Values from experiment

Task: give the experimental result for Si (intrinsic lattice mobility, 298 K).
Answer: electron mobility 1350 cm²/(V s)